Reported measurements

| compound | Schottky barrier for holes [eV], measured |
|---|---|
| GaSb (p-type) | 0.07 |
| InAs (interface Fermi level relative to valence-band maximum, with Au) | 0.47 |
| Si (p-type, with Au) | 0.25 |
| GaAs (p-type, typical value, with Au) | 0.4 |
| Hg0.7Cd0.3Te (approximate; evaporated Au annealed at 100 C, reacted interface, with Au, 77 K) | 0.25 |
| Si (p-type, with Al) | 0.38 |
| GaAs ((110) face, in situ cleaved, p-type, with Ag) | 0.35 |
| BiFeO3 (with RuO2) | 0.72 |